By experiment, one obtains for GaAs a band gap of 1.52 eV.
By experiment, one obtains for CdSe (hexagonal, direct, 300 K) a band gap of 1.74 eV.
By experiment, one obtains for ZnS (P63mc, wurtzite, direct, 300 K) a band gap of 3.76 eV.
By experiment, one obtains for K3Sb (film, n-type, photoconductivity) a band gap of 1.1 eV.
By experiment, one obtains for AgInTe2 (I-42d, chalcopyrite) a band gap of 0.95 eV.
Measurements on InAs0.8P0.2 (zero-temperature gap Eg0) yield a band gap of 0.63 eV.
By experiment, one obtains for Cd4SiSe6 (monoclinic) a band gap of 1.95 eV.
By experiment, one obtains for InSb (F-43m, zincblende, direct, 300 K) a band gap of 0.17 eV.
By experiment, one obtains for ZnS (F-43m, sphalerite, conduction minimum at Gamma) a band gap of 3.6 eV.
By experiment, one obtains for (CuAg)0.15In0.3Zn1.4S2 (powder, Ru-loaded photocatalyst) a band gap of 2.4 eV.
Measurements on HfO2 (approximate, gate dielectric) yield a band gap of 5.6 eV.
By experiment, one obtains for PbTe (Fm-3m, halite, 0 K) a band gap of 0.19 eV.
By experiment, one obtains for Ag2S (Im-3m, β, argentite, 500 K) a band gap of 0.44 eV.
Measurements on CdGe0.13Sn0.87P2 (direct, 300 K) yield a band gap of 1.23 eV.
Measurements on GaAs0.85Sb0.15 (film, liquid-phase epitaxy, optical transmission, 300 K) yield a band gap of 1.24 eV.
Measurements on CdSe (F-43m, zincblende, 298 K) yield a band gap of 1.68 eV.
Measurements on CdS (zincblende, 4 K) yield a band gap of 2.55 eV.
By experiment, one obtains for InN (direct) a band gap of 0.65 eV.
Measurements on Ga0.13Zn0.87N0.13O0.87 yield a band gap of 2.2 eV.
By experiment, one obtains for SrCdSnSe4 (orthorhombic) a band gap of 1.54 eV.
Measurements on Si (film, electrodeposited layer up to 5 nm thick, uncertainty 0.2 eV, in situ tunnelling spectroscopy) yield a band gap of 1.0 eV.
Measurements on GaN (average over anisotropy, 300 K) yield a band gap of 3.4 eV.
Measurements on CdSe (P63mc, wurtzite, direct) yield a band gap of 1.84 eV.
By experiment, one obtains for Cu2FeSnSe4 (I-42m, film, stannite, sputtered and selenized film) a band gap of 1.1 eV.